According to lab measurements, Co (400 K) has a thermal conductivity of 85.4 W/(m K).

According to lab measurements, Cu0.706Zn0.294 (polycrystal, α, annealed, 298 K) has a thermal conductivity of 121 W/(m K).

In the laboratory, Ni (commercial vessel material) shows a thermal conductivity of 85 W/(m K).

According to lab measurements, Zr0.5Hf0.5NiSn (F-43m, half-Heusler, MgAgAs type, annealed, 298 K) has a thermal conductivity of 4.3 W/(m K).

In the laboratory, Cr (100 K) shows a thermal conductivity of 158 W/(m K).

In the laboratory, SiO2 (amorphous, fused silica, 273 K) shows a thermal conductivity of 1.33 W/(m K).

In the laboratory, AlN (ceramic, highest of five commercial grades, 298 K) shows a thermal conductivity of 270 W/(m K).

According to lab measurements, ZrC0.820 (293 K) has a thermal conductivity of 10.3 W/(m K).

In the laboratory, C (film, graphene, suspended, 2 layers, in the basal plane, 298 K) shows a thermal conductivity of 2800 W/(m K).

In the laboratory, W (bcc) shows a thermal conductivity of 152.9 W/(m K).

According to lab measurements, Ti (P63/mmc, α, high purity) has a thermal conductivity of 20 W/(m K).

In the laboratory, CaCO3 (along c, 83 K) shows a thermal conductivity of 25 W/(m K).

In the laboratory, Pb (99.73% purity, 298 K) shows a thermal conductivity of 34.7 W/(m K).

In the laboratory, Cu (293 K) shows a thermal conductivity of 389 W/(m K).

In the laboratory, Sn (373 K) shows a thermal conductivity of 58.9 W/(m K).

According to lab measurements, U (350 K) has a thermal conductivity of 25.95 W/(m K).

According to lab measurements, Ga2Se3 (defect zinc blende, lattice part) has a thermal conductivity of 0.51 W/(m K).

In the laboratory, CrVAlC (211 MAX phase) shows a thermal conductivity of 18 W/(m K).

According to lab measurements, Ba (150 K) has a thermal conductivity of 20.5 W/(m K).

According to lab measurements, Cu (293 K) has a thermal conductivity of 394 W/(m K).

According to lab measurements, Ag3In2Mo15Se19 (lattice part, 300 K) has a thermal conductivity of 0.5 W/(m K).

According to lab measurements, WC (373 K) has a thermal conductivity of 120 W/(m K).

According to lab measurements, Cu0.706Zn0.294 (400 K) has a thermal conductivity of 137 W/(m K).

According to lab measurements, Ge (600 K) has a thermal conductivity of 27.2 W/(m K).